Measured properties

As measured, Mo2C (β, hexagonal) is found to have a Young's modulus of 540 GPa. As measured, MgF2 (ceramic, Irtran 1, hot-pressed) is found to have a Young's modulus of 114.37 GPa. WSi2 was studied experimentally, and its Young's modulus equals 467.9 GPa. Si3N4 (whiskers, along fiber axis, 298 K) was studied experimentally, and its Young's modulus equals 380 GPa. As measured, Si (film, polycrystalline film, 296 K) is found to have a Young's modulus of 160 GPa. As measured, W (fibre) is found to have a Young's modulus of 400 GPa. Mg (low reliability, 293 K) was studied experimentally, and its Young's modulus equals 44.3 GPa. As measured, ZnO (polycrystal, hexagonal, 293 K) is found to have a Young's modulus of 122 GPa. As measured, MoSi2 is found to have a Young's modulus of 379 GPa. Al2O3 (ceramic, sintered alumina, rods about 1.5 mm diameter, 293 K) was studied experimentally, and its Young's modulus equals 375 GPa. Al (along [111]) was studied experimentally, and its Young's modulus equals 78 GPa. Mg85Y10Cu5 (amorphous, melt-spun ribbon) was studied experimentally, and its Young's modulus equals 44 GPa. As measured, Al (polycrystal, annealed, EC grade (1350) commercial-purity aluminium) is found to have a Young's modulus of 69 GPa. As measured, WC is found to have a Young's modulus of 712.94 GPa. Zr55Ti5Al10Ni10Cu20 (amorphous, bulk metallic glass) was studied experimentally, and its Young's modulus equals 86 GPa. BeO (ceramic, α, 99.5% BeO ceramic) was studied experimentally, and its Young's modulus equals 386 GPa.